{"formula": "SiC (6H, donor density 1e16 cm-3, in the basal plane, 300 K)", "source": "experimental", "electron mobility [cm²/(V s)]": 400}
{"formula": "Bi2Te3 (film, n-type, (00l) oriented, magnetron co-sputtered, approximate, in the basal plane)", "source": "experimental", "electron mobility [cm²/(V s)]": 52}
{"formula": "GaSb (largest measured, nearly pure, 300 K)", "source": "experimental", "electron mobility [cm²/(V s)]": 4000}
{"formula": "GaSb (sphalerite, 298 K)", "source": "experimental", "electron mobility [cm²/(V s)]": 4000}
{"formula": "Al0.18Ga0.82As (film, n-type LPE layer, peak value, carriers below about 1e15 cm-3, Hall, 77 K)", "source": "experimental", "electron mobility [cm²/(V s)]": 24000}
{"formula": "In2O3 (film, best degenerate n-type polycrystalline TCO film, electron density above 1e21 cm-3)", "source": "experimental", "electron mobility [cm²/(V s)]": 35}
{"formula": "In0.53Ga0.47As (approximate value)", "source": "experimental", "electron mobility [cm²/(V s)]": 10000}
{"formula": "ZnO (film, 5.6e+19 carriers per cm³, F doped, magnetron sputtered, vacuum annealed, Hall, 298 K)", "source": "experimental", "electron mobility [cm²/(V s)]": 30.5}